| Material | Band gap (eV) |
|---|---|
| dimagnesium cobalt pentahydride | 2.0 |
| dicobalt germanide (Co₂Ge) | 0 |